compound & method & thermal conductivity [W/(m K)] \\
\hline
AgBr (cubic, 413 K) & experiment & 0.711 \\
CrSi (293 K) & experiment & 13.3 \\
Al2O3 (amorphous, film, 5-100 nm sputtered film, through-thickness, from diffusivity with bulk density and heat capacity, 298 K) & experiment & 2.9 \\
MgAl2O4 (ceramic, dense, fine-grained, typical value, 298 K) & experiment & 16 \\
ThC2 (α) & experiment & 23.9 \\
C (amorphous, 100 K) & experiment & 0.67 \\
LiSrAlF6 (P-31c, trigonal, 300 K) & experiment & 3.3 \\
Al (293 K) & experiment & 233 \\
Te (hexagonal, along c, 500 K) & experiment & 2.5 \\
CaO (ceramic, corrected to zero porosity, 373 K) & experiment & 15.235 \\
Si3N4 (293 K) & experiment & 15 \\
Al2O3 (298 K) & experiment & 39.7 \\